Laboratory data

Lu5Si3 (P63/mcm, Mn5Si3 type) by measurement -> unit cell c = 6.13 Å
NaO2 (orthorhombic) by measurement -> unit cell a = 4.26 Å, b = 5.54 Å, c = 3.44 Å
Al5Cu2Mg8Si6 by measurement -> unit cell a = 10.3 Å, c = 4.04 Å
In (tetragonal) by measurement -> unit cell a = 3.253 Å